Laboratory data

By experiment, one obtains for CaO (273 K) a heat capacity of 42 J/(mol K).
By experiment, one obtains for TiO2 (298 K) a heat capacity of 56 J/(mol K).
By experiment, one obtains for MgB4 (298 K) a heat capacity of 70 J/(mol K).
Measurements on Ir (291 to 373 K) yield a heat capacity of 26 J/(mol K).
Measurements on ZnSO4(H2O) (C2/c, 298 K) yield a heat capacity of 154 J/(mol K).
Measurements on CaSiO3 (mean over range, 273 to 373 K) yield a heat capacity of 89 J/(mol K).
By experiment, one obtains for CoO (298 K) a heat capacity of 55 J/(mol K).
Measurements on Zr (hexagonal, 298 K) yield a heat capacity of 26 J/(mol K).
By experiment, one obtains for Ni (mean over 0 to 100 °C, 273 to 373 K) a heat capacity of 27 J/(mol K).
Measurements on Sn (β (white), 298.15 K) yield a heat capacity of 27 J/(mol K).
By experiment, one obtains for Hf (mean over range, 273 to 373 K) a heat capacity of 26 J/(mol K).
By experiment, one obtains for PuSe (298 K) a heat capacity of 60 J/(mol K).
By experiment, one obtains for NaAlSi3O8 (albite, 295 K) a heat capacity of 186 J/(mol K).
Measurements on TiO2 (rutile, 298.15 K) yield a heat capacity of 55 J/(mol K).
By experiment, one obtains for Pu (298.15 K) a heat capacity of 31 J/(mol K).
Measurements on Fe3O4 (Fd-3m, magnetite, 298 K) yield a heat capacity of 151 J/(mol K).
By experiment, one obtains for MgCl2(H2O)6 (298 K) a heat capacity of 314 J/(mol K).
By experiment, one obtains for Ta (mean over range, 273 to 373 K) a heat capacity of 25 J/(mol K).
Measurements on AlB2 (298.15 K) yield a heat capacity of 44 J/(mol K).
Measurements on BN (298 K) yield a heat capacity of 20 J/(mol K).
Measurements on As (mean over 0 to 100 C, 273 to 373 K) yield a heat capacity of 26 J/(mol K).
Measurements on MgO (Fm-3m, rock salt, 293 K) yield a heat capacity of 37 J/(mol K).
Measurements on NiTiO3 (298 K) yield a heat capacity of 99 J/(mol K).
Measurements on Mo2S3 (P21/m, monoclinic, 298 K) yield a heat capacity of 109 J/(mol K).
By experiment, one obtains for Bi2Te3 (R-3m, tetradymite, 300 K) a heat capacity of 124 J/(mol K).
Measurements on Sn (grey, 298 K) yield a heat capacity of 26 J/(mol K).
By experiment, one obtains for Be (298 K) a heat capacity of 17 J/(mol K).
Measurements on Ca(OH)2 (298 K) yield a heat capacity of 85 J/(mol K).
Measurements on Sn (β, 293.15 K) yield a heat capacity of 27 J/(mol K).
Measurements on ReCl3 (298 K) yield a heat capacity of 92 J/(mol K).
By experiment, one obtains for PbTe (Fm-3m, altaite) a heat capacity of 51 J/(mol K).
Measurements on NaCl yield a heat capacity of 48 J/(mol K).